| formula | unit cell, lab-measured |
|---|---|
| LiNbO3 (film, strained film on c-plane sapphire, grown at 675 C, 298 K) | c = 13.801 Å |
| PtSeTe (P-3m1, CdI2 type) | a = 3.89 Å, c = 5.11 Å |
| Tm3Fe5O12 (Ia-3d, garnet, 298 K) | a = 12.33 Å |
| La1.9Ca1.1Cu2O6.02 (Sr3Ti2O7 type, tetragonal, annealed in O2) | a = 3.825 Å, c = 19.404 Å |
| Ba5Si8O21 (monoclinic) | a = 32.66 Å |
| FeS (P4/nmm, mackinawite, natural mineral, minor Ni) | a = 3.673 Å, c = 5.035 Å |
| Ge0.07GaN (P63mc, film, wurtzite, sputtered at 100 C, 120 W) | a = 3.21 Å, c = 5.21 Å |
| InN (P63mc, wurtzite) | a = 3.537 Å, c = 5.703 Å |
| Ge0.1Na0.9Sb0.9Te1.9 (cubic, quenched, metastable) | a = 6.304 Å |
| Ni13P3Sn8 (T4, triclinic Ni13P3Sn8 type) | c = 13.398 Å |
| (La0.95Ba0.05)2CuO4 (I4/mmm, K2NiF4 type, tetragonal) | a = 3.782 Å, c = 13.168 Å |
| Pb5S2I6 (monoclinic) | b = 4.45 Å |
| CaGa2 (P6/mmm, AlB2 type) | a = 4.323 Å, c = 4.323 Å |
| Ba(Sc0.5Re0.5)O3 ((NH4)3FeF6 type) | a = 8.163 Å |
| U3O8 (orthohexagonal subcell) | a = 6.7 Å, b = 3.98 Å, c = 4.14 Å |
| Tl2Ba2CaCu2O8 (film, 2212, on MgO(100), primary phase, defective) | c = 29.41 Å |
| FePt (Fm-3m, disordered fcc, approximate) | a = 3.82 Å |
| Sm2O3 (B-form, monoclinic) | a = 14.177 Å, b = 3.638 Å, c = 8.847 Å |
| Ba6Nd2Ti4O17 (P63/mmc, 12H) | a = 5.993 Å, c = 29.929 Å |
| YbNiBN (tetragonal) | a = 3.431 Å, c = 7.487 Å |
| Ni0.710P0.221Sn0.068 (Fm-3m, T2, C6Cr23 type, composition from microprobe) | a = 11.123 Å |
| Pu (gamma, face-centered orthorhombic, 508 K) | a = 3.159 Å, b = 5.768 Å, c = 10.162 Å |
| Ge4S6Br4 (triclinic) | a = 8.806 Å, b = 9.934 Å, c = 10.106 Å |
| AgFeP2O7 (NaFeP2O7 (II) type) | a = 7.335 Å, b = 7.998 Å, c = 9.575 Å |